Values from experiment

| compound | density [g/cm³], lab-measured |
|---|---|
| PbTe (Fm-3m, altaite) | 8.27 |
| La2(CO3)3(H2O)8 (Pccn, orthorhombic) | 2.72 |
| Lu2O2S (hexagonal) | 9.02 |
| Ca5(PO4)3F (fluorapatite, natural mineral, blue-green, Finland) | 3.2 |
| As (yellow (γ), 293 K) | 2 |
| ZnSb | 6.41 |
| ZrN | 7.4 |
| LaF3 | 5.936 |
| K4Mn0.3Cd0.7Cl6 (293 K) | 2.489 |
| Ca3Ge(SO4)2(OH)6(H2O)3 (schaurteite) | 2.65 |
| SrCu2O2 (I41/amd) | 5.51 |
| AmI3 (orthorhombic, 298 K) | 6.9 |
| SiC (ceramic, 6H, 15R and 3C mixture, commercial pressure-densified SiC-N, mixed polytypes) | 3.22 |
| Mn (body-centred cubic) | 7.43 |
| KCa4Si8O20F(H2O)8 (apophyllite, printed as specific gravity) | 2.3 |
| Fe (polycrystal, Armco iron, 80 um grains) | 7.85 |
| Ta6S (C2/c, directly measured density) | 15.21 |
| Yb2RuH6 (Fm-3m, H6RuSr2 type) | 7.68 |
| V1.54B50 (tetragonal, theoretical (X-ray) density) | 2.6 |
| NH4Al(SO4)2(H2O)12 (tschermigite) | 1.645 |
| PbSbO2Cl (nadorite, measured specific gravity) | 7.02 |
| AgO (P21/c, monoclinic, 298 K) | 7.713 |
| CaWO4 (tetragonal) | 6.1 |
| Li4(OH)3Br (solid close to peritectic temperature (289 C)) | 1.85 |
| AgYb (Pm-3m, high-temperature form, CsCl type, X-ray density) | 9.36 |
| FeOOH (δ) | 4.2 |
| Tb2Pb(SiS4)2 (powder, calculated from X-ray cell) | 4.696 |
| Mo (bcc, theoretical, from lattice parameters, 293 K) | 10.22 |
| ZnAl2O4 (gahnite) | 4.58 |
| Ca5(PO4)3(OH) (hydroxylapatite) | 3.21 |
| Na0.71Ca0.29Al1.29Si2.71O8 (plagioclase, twinned natural crystal, treated as monoclinic) | 2.64 |
| Pb (rolled, 293 K) | 11.36 |